Measured properties

ZnSO4(H2O)1 (monoclinic) was studied experimentally, and its density equals 3.2 g/cm³.
Bi (293 K) was studied experimentally, and its density equals 9.781 g/cm³.
ZnSe was studied experimentally, and its density equals 5.2 g/cm³.
As measured, Ca3Al2Si3O12 (grossular) is found to have a density of 3.57 g/cm³.
As measured, Rb2SiF6 is found to have a density of 3.34 g/cm³.
MgAl4O7 (spinel, synthetic, alumina-rich) was studied experimentally, and its density equals 3.63 g/cm³.
As measured, Ge5As2Te8 (trigonal) is found to have a density of 6.3 g/cm³.
BeO (ceramic, sintered, 0% porosity) was studied experimentally, and its density equals 3.01 g/cm³.